Researchers measured Eu5Sn3S12 (Pmc21, shortest bond at Eu(1) site, for Eu-S) and found that its bond length is 2.945 Å.
When Mg (to 6 neighbours in adjacent layers, for Mg-Mg, 298 K) is measured, the bond length is 3.197 Å.